[measured] BaNi2Al0.73Fe15.27O27 (polycrystal, W-type hexaferrite, at 9.5 GHz, isotropic sample, 298 K): static permittivity = 14.9
[measured] Zr0.91Sn0.09TiO4 (ceramic, ordered (low-temperature form), at 9.65 GHz, 94% dense, slow cooled, cation-ordered): static permittivity = 35.9
[measured] KI (Fm-3m, NaCl structure, 300 K): static permittivity = 5.11
[measured] SrSO4 (celestite, at 400 MHz; vertical axis, along c): static permittivity = 8.3
[measured] Co(NH4)2(SO4)2(H2O)6 (along b): static permittivity = 5.78
[measured] KIO3 (at 2 MHz, 298 K): static permittivity = 16.85
[measured] (Ba0.99Sr0.01)4.2Sm9.2Ti18O54 (ceramic, at microwave frequency): static permittivity = 80
[measured] La3Ga5SiO14 (P321, langasite, in the basal plane): static permittivity = 18.92